Reported measurements

Researchers measured Nd2(SO4)3(H2O)8 (to O(7), longest of eight Nd-O, for Nd-O) and found that its bond length is 2.555 Å.
Researchers measured Nb2O5 (Pbam, T, shortest of many unequal Nb-O distances, for Nb-O, 298 K) and found that its bond length is 1.77 Å.
When PbTiO3 (Pm-3m, cubic perovskite, for Ti-O, 763 K) is measured, the bond length is 1.98 Å.
When GeS2 (amorphous, for Ge-S) is measured, the bond length is 2.21 Å.